Laboratory data

According to lab measurements, Al2O3 (Al 2p, surface layer on corroded Cu-Ni-Al alloy with CeO2, for Al) has a core-level binding energy of 75 eV.

According to lab measurements, Tl (5d3/2, for Tl) has a core-level binding energy of 15.64 eV.

In the laboratory, Re (4p3/2, for Re) shows a core-level binding energy of 445 eV.

According to lab measurements, Re2O7 (4f7/2, for Re) has a core-level binding energy of 46.9 eV.

According to lab measurements, Cd (4d5/2, relative to Fermi level, for Cd) has a core-level binding energy of 10.5 eV.

According to lab measurements, Ba0.9Sr0.1Mn0.7Cu0.3O3 (Cu 2p3/2, deconvoluted Cu(II) strong-interaction component, nominal composition, for Cu) has a core-level binding energy of 933.2 eV.

In the laboratory, C3N4 (powder, graphitic (g-CN, heptazine-based), N 1s, sp2 ring N (C-N=C), for N) shows a core-level binding energy of 398.59 eV.

In the laboratory, NaI (3p1/2, for I) shows a core-level binding energy of 931.5 eV.

According to lab measurements, V (L2 (2p1/2), relative to Fermi level, for V) has a core-level binding energy of 519 eV.

In the laboratory, PdF2 (cubic (fluorite-type), 1s, component 2 of 2, for F) shows a core-level binding energy of 686.9 eV.

In the laboratory, NiO (film, 1s oxide component, film deposited at 10.7% O2, C 1s at 284.8 eV, for O) shows a core-level binding energy of 529.79 eV.

In the laboratory, CuS (covellite, 2p1/2, C 1s reference at 285.0 eV, for Cu) shows a core-level binding energy of 952.2 eV.

According to lab measurements, Al2O3 (γ, 1s, C 1s at 284.8 eV, for O) has a core-level binding energy of 530.6 eV.

In the laboratory, BiOCl (powder, 4f5/2, 2% Dy-doped, etched, for Bi) shows a core-level binding energy of 164.35 eV.

In the laboratory, NiO (O 1s, for O) shows a core-level binding energy of 529.4 eV.

According to lab measurements, Tl2O (4d5/2, C1s at 285.0 eV, for Tl) has a core-level binding energy of 385 eV.

In the laboratory, Nd (4p1/2, for Nd) shows a core-level binding energy of 244 eV.

In the laboratory, PdF2 (cubic (fluorite-type), 1s, component 1 of 2, for F) shows a core-level binding energy of 684.7 eV.

According to lab measurements, VO2 (film, V 2p3/2, heteroepitaxial multilayer on TiO2(110), for V) has a core-level binding energy of 516.5 eV.

In the laboratory, Yb2O3 (4s, for Yb) shows a core-level binding energy of 487 eV.

According to lab measurements, Ni (3p3/2, for Ni) has a core-level binding energy of 67.2 eV.

According to lab measurements, Fe3O4 (Fe 2p3/2, component in corrosion layer on steel, for Fe) has a core-level binding energy of 710.8 eV.

According to lab measurements, CdTe (3d5/2, for Te) has a core-level binding energy of 572.7 eV.

According to lab measurements, C3N4 (powder, graphitic, N 1s, sp2 nitrogen C-N=C, adventitious carbon at 284.6 eV, for N) has a core-level binding energy of 398.3 eV.